composition	static permittivity (lab-measured)
Li0.06(Na0.5K0.5)0.94NbO3 (at 1-100 kHz)	722.4
Zr0.2Sn0.2Ti0.6O2 (amorphous, film, on-axis sputtered, about 40 nm thick)	62
CdF2 (Fm-3m, fluorite)	8.3
Si (Fd-3m, diamond cubic, 0 K)	11.8
NH3 (solid, solid, below melting point, 107 K)	3.36
Li2MoO4 (ceramic, microwave frequency, densified at room temperature, not fully dense)	5.1
TiO2 (P42/mnm, rutile, at 1 MHz, in the basal plane)	90
RbF (table mostly at 300 K)	6.5
Al2O3 (R-3c, sapphire, 1 kHz to 10 GHz, along c, 298 K)	11.5
SiO2 (P3121, α-quartz, mechanically free, along c)	4.7
Ba4Nd5.33Eu4Ti18O54 (ceramic, at microwave frequency)	78
Pb0.988(Ti0.48Zr0.52)0.976Nb0.024O3 (ceramic, poled, along poling axis, constant strain)	830